Experimental results

- Fe2(PO4)O (Pnma, α, Fe(II) site, for Fe, 295 K): quadrupole splitting (lab-measured) 2.394 mm/s
- BaTeO3 (for Te, 80 K): quadrupole splitting (lab-measured) 6.28 mm/s
- FeS2 (Pnnm, marcasite, for Fe, 300 K): quadrupole splitting (lab-measured) 0.51 mm/s
- Fe9O3(Si6O17)(OH)5 (P21/c, deerite, Fe2+, inner doublet; natural sample, minor Mg, Al, for Fe, 375 K): quadrupole splitting (lab-measured) 2.35 mm/s
- YFe2 (amorphous, for Fe, 300 K): quadrupole splitting (lab-measured) 0.423 mm/s
- Na3Fe(CN)5(NH3)(H2O) (for Fe, 298 K): quadrupole splitting (lab-measured) 0.67 mm/s
- Fe(NH4SO4)2(H2O)6 (for Fe, 298 K): quadrupole splitting (lab-measured) 1.717 mm/s
- Fe3O4 (powder, magnetite, spinel, A site, magnetic sextet, prepared from ferrous chloride, for Fe): quadrupole splitting (lab-measured) 0.01 mm/s
- SnO2 (cassiterite, poorly resolved doublet, for Sn, 298 K): quadrupole splitting (lab-measured) 0.5 mm/s
- CsNiCl3 (Fe2+ impurity, 4% Fe, for Fe, 298 K): quadrupole splitting (lab-measured) 1.44 mm/s
- (Ca0.98Na0.03)(Mg0.68Al0.16Fe0.10Ti0.04)(Si1.77Al0.23)O6 (C2/c, powder, diopside, Fe2+, average of distribution, for Fe, 295 K): quadrupole splitting (lab-measured) 2 mm/s
- Pr2Fe14B (8j1 site, for Fe, 298 K): quadrupole splitting (lab-measured) 0.28 mm/s